Reported measurements

## Ca(UO2)3(CO3)(OH)6(H2O)3 (at 589 nm, urancalcarite, greatest principal value)
Experimental results
refractive index: 1.736

## PbSO4 (at 589 nm, anglesite, least principal value, 373 K)
Experimental results
refractive index: 1.8753

## Al2O3 (at 434.1 nm, sapphire, in the basal plane)
Experimental results
refractive index: 1.7813

## SiO2 (at 546 nm, quartz, in the basal plane, 173 K)
Experimental results
refractive index: 1.5473

## (NH4)2Mg(SO4)2(H2O)6 (P21/c, at 589 nm, boussingaultite, artificial crystals, least principal value)
Experimental results
refractive index: 1.4716

## HgO (at 589 nm, orthorhombic, greatest principal value, 298 K)
Experimental results
refractive index: 2.65

## C
Experimental results
refractive index: 2.419

## BaF2 (at 589 nm, cubic)
Experimental results
refractive index: 1.475

## Na2TiF6 (at 589 nm, along c)
Experimental results
refractive index: 1.412

## MgO (at 1319 nm)
Experimental results
refractive index: 1.7177

## GaAs (amorphous, film, flash-evaporated, as-deposited)
Experimental results
refractive index: 3.75

## CuCl (at 546 nm, cubic, -43m)
Experimental results
refractive index: 1.99

## Ca5(AsO4)3F (P63/m, at 589 nm, svabite, natural mineral, in the basal plane)
Experimental results
refractive index: 1.706

## ZnS (film, at 632.8 nm, evaporated, fine-grained polycrystalline)
Experimental results
refractive index: 2.342

## CuSeO3(H2O)2 (P212121, at 589 nm, chalcomenite, least principal value)
Experimental results
refractive index: 1.71

## NaF (at 8900 nm)
Experimental results
refractive index: 1.258

## BiF3 (at 10000 nm)
Experimental results
refractive index: 1.64

## HgS (α (cinnabar), in the basal plane)
Experimental results
refractive index: 2.854

## GaP (at 1150 nm, zincblende)
Experimental results
refractive index: 3.11

## K2S4O6 (Cc, at 656 nm, monoclinic, middle principal value)
Experimental results
refractive index: 1.6057

## LiCl (at 750 nm, cubic)
Experimental results
refractive index: 1.66

## RbH2AsO4 (at 589 nm, tetragonal, in the basal plane)
Experimental results
refractive index: 1.5603

## NaCl (visible light)
Experimental results
refractive index: 1.5443

## LiNbO3 (at 633 nm, trigonal, in the basal plane)
Experimental results
refractive index: 2.2967

## SiC (at 2000 nm, hexagonal, 298 K)
Experimental results
refractive index: 2.57

## LuAlO3 (at 365 nm, Ce-activated)
Experimental results
refractive index: 1.94

## Al2O3 (at 690.72 nm, along c, 297 K)
Experimental results
refractive index: 1.7555

## YVO4 (at 1064 nm, Nd3+ doped, along c)
Experimental results
refractive index: 2.168

## La4(SiO4)3 (at 589 nm, least principal value)
Experimental results
refractive index: 1.837

## Mg4(OH)2(H2O)2Si6O15(H2O)4 (at 589 nm, sepiolite, least principal value)
Experimental results
refractive index: 1.51

## Gd2O3 (median index)
Experimental results
refractive index: 1.96

## YPO4 (I41/amd, at 589 nm, xenotime, along c)
Experimental results
refractive index: 1.827